Laboratory data

## Fe2.625Cr0.375Al0.5Si0.5 (Fe with 7 Fe nearest neighbours (disorder component), for Fe, 298 K)
Lab-measured results
hyperfine field: 23 T

## Ba(Fe0.961Rh0.039)2As2 (for Fe, 0 K)
Lab-measured results
hyperfine field: 2.2 T